Values from experiment

According to lab measurements, Pb2Cu5(UO2)2(SeO3)6(OH)6(H2O)2 (demesmaekerite) has a unit cell of a = 11.955 Å.
According to lab measurements, Ca0.2Sr0.8AlSiN3 (orthorhombic) has a unit cell of b = 5.736 Å.